Laboratory data

- GaAs (for Li): defect level above the valence band (measured) 230 meV
- Ge (acceptor, ground state, for Ga): defect level above the valence band (measured) 11.3 meV
- CdS (acceptor, cation site, for Na): defect level above the valence band (measured) 169 meV
- Si (for In): defect level above the valence band (measured) 151 meV
- SiC (P63mc, 6H, acceptor, hexagonal site, for Ga): defect level above the valence band (measured) 317 meV
- ZnO (film, acceptor, Li on Zn site, approximate, for Li): defect level above the valence band (measured) 150 meV
- Ge (singly ionized double acceptor, for Cd, 20 K): defect level above the valence band (measured) 160 meV
- Ge (acceptor, ionisation energy, for B): defect level above the valence band (measured) 10.47 meV
- InP (acceptor, for Hg, 6 K): defect level above the valence band (measured) 98 meV
- Si (interstitial Fe (tentative assignment), hole trap activation energy, CZ, annealed 1000 C 5 s, for Fe): defect level above the valence band (measured) 450 meV
- C (diamond, acceptor, substitutional, ground state, for B): defect level above the valence band (measured) 370 meV
- Hg0.64Cd0.36Te (3.2e+16 carriers per cm³, acceptor, for Sb): defect level above the valence band (measured) 6 meV
- InP (shallow acceptor, cation site, for Mg): defect level above the valence band (measured) 41 meV
- GaP (acceptor, P site, low concentration, for C): defect level above the valence band (measured) 54 meV
- GaAs (acceptor, Ga site, for Cd): defect level above the valence band (measured) 35.4 meV
- GaAs (acceptor, Ga site, low temperature, for Zn): defect level above the valence band (measured) 30.7 meV
- SiC (F-43m, 3C, acceptor, shallowest reported, for Al, 300 K): defect level above the valence band (measured) 270 meV
- ZnSe (acceptor, Zn site, approximate, for Li): defect level above the valence band (measured) 114 meV
- ZnO (acceptor, activation energy from temperature dependence of photoluminescence, for As): defect level above the valence band (measured) 180 meV
- GaP (acceptor, P site, low concentration, for Si): defect level above the valence band (measured) 210 meV
- SiC (P63mc, 6H, acceptor, for Ga): defect level above the valence band (measured) 320 meV
- Ge (acceptor, for Fe): defect level above the valence band (measured) 310 meV
- SiC (P63mc, 6H, acceptor, for Al): defect level above the valence band (measured) 220 meV
- GaAs (shallow acceptor, for Mg, 20 K): defect level above the valence band (measured) 28.7 meV
- GaN (P63mc, wurtzite, acceptor, activation energy, for Mg): defect level above the valence band (measured) 170 meV
- C (Fd-3m, diamond, acceptor, substitutional, hole activation energy at low doping, for B): defect level above the valence band (measured) 370 meV
- SiC (R3m, 15R, acceptor, h-site, for Al, 4 K): defect level above the valence band (measured) 206 meV
- Si (acceptor, optical ionization energy, for Ga): defect level above the valence band (measured) 73 meV
- CdTe (substitutional acceptor, for Ag): defect level above the valence band (measured) 108 meV
- GaAs (acceptor, one of two levels, for Co): defect level above the valence band (measured) 560 meV
- Si (donor, V+ to V neutral transition, isolated vacancy, negative-U, for vacancy): defect level above the valence band (measured) 50 meV
- GaAs (acceptor, As site, for Si): defect level above the valence band (measured) 35.2 meV